{"formula": "Mo2B (tetragonal)", "source": "measured", "resistivity [μΩ cm]": 40}
{"formula": "Ba", "source": "measured", "resistivity [μΩ cm]": 30}
{"formula": "PuC (approximate, 293 K)", "source": "measured", "resistivity [μΩ cm]": 250}
{"formula": "Au0.5Pt0.5 (single-phase solid solution)", "source": "measured", "resistivity [μΩ cm]": 42}
{"formula": "Al (commercial capacitor foil)", "source": "measured", "resistivity [μΩ cm]": 2.8}
{"formula": "K (293 K)", "source": "measured", "resistivity [μΩ cm]": 7}
{"formula": "Ag (electrical conductivity, 293 K)", "source": "measured", "resistivity [μΩ cm]": 1.6}
{"formula": "Tm (hcp, 298 K)", "source": "measured", "resistivity [μΩ cm]": 71}
{"formula": "Sn (commercially pure metal, 293 K)", "source": "measured", "resistivity [μΩ cm]": 13}
{"formula": "Fe (α (bcc), 293 K)", "source": "measured", "resistivity [μΩ cm]": 9.7}
{"formula": "TiB2 (16.5 and 90 deg to growth axis, 1.5 cm crystal, 298 K)", "source": "measured", "resistivity [μΩ cm]": 6.7}
{"formula": "Cu0.735Ni0.265 (75% Cu 25% Ni, 293 K)", "source": "measured", "resistivity [μΩ cm]": 33}
{"formula": "Tm (hcp, 293 K)", "source": "measured", "resistivity [μΩ cm]": 65}
{"formula": "W (conductivity, ideal phonon-limited part, 300 K)", "source": "measured", "resistivity [μΩ cm]": 5.3}
{"formula": "Au (150 K)", "source": "measured", "resistivity [μΩ cm]": 1.1}
{"formula": "(Ca60Al40)99.8Au0.2 (amorphous, metallic glass)", "source": "measured", "resistivity [μΩ cm]": 271}